Values from experiment

compound & method & density [kg/m³] \\
\hline
MoSi2 & experiment & 6260 \\
K2Cr2O7 (298 K) & experiment & 2680 \\
Ni (polycrystal, commercial purity) & experiment & 8902 \\
GaAs & experiment & 5307 \\
Cu2O (cuprite) & experiment & 6106 \\
Ce (Fm-3m, α) & experiment & 8240 \\
SiO2 (cristobalite, 293 K) & experiment & 2300 \\
I (293 K) & experiment & 4930 \\
Fe81.6Ga18.4 (polycrystal) & experiment & 7800 \\
MgO (Fm-3m, periclase, rock salt type) & experiment & 3581 \\
SiO2 (β-cristobalite, high-temperature form) & experiment & 2240 \\
W (annealed) & experiment & 19300 \\
Kr (solid, solid at melting point) & experiment & 2823 \\
Fe2O3 (trigonal, 293 K) & experiment & 5240 \\
Li2SO4 & experiment & 2221 \\
N (solid, 21 K) & experiment & 1026 \\
TiO2 (Pbca, brookite, theoretical (X-ray) density) & experiment & 4133 \\
ZrO2 & experiment & 5850 \\
Bi (273 K) & experiment & 9799 \\
Cr (100 K) & experiment & 7155 \\
(NH4)2Fe(SO4)2(H2O)6 (monoclinic, 293 K) & experiment & 1864 \\
Mn (α, 293 K) & experiment & 7430 \\
CuCl2 (298 K) & experiment & 3386 \\
Cd (hexagonal) & experiment & 8647 \\